Measurements on Mn7Si3O12(OH)2 (P21/c, leucophoenicite) yield a density of 3.8 g/cm³.
Measurements on ZrC (cubic face-centered) yield a density of 6.6 g/cm³.